Measured properties

[measured] BSr2Ca3Cu4O11 (tetragonal): unit cell = a = 3.836 Å, c = 17.082 Å